Values from experiment

[experimental] U3Si (polycrystal, arc-melted, cast and annealed, 307 K): heat capacity = 131.7 J/(mol K)
[experimental] Cr (293 K): heat capacity = 25.1 J/(mol K)
[experimental] Dy (293 K): heat capacity = 28.1 J/(mol K)
[experimental] Al2O3 (ceramic, 99.9% purity): heat capacity = 79.5 J/(mol K)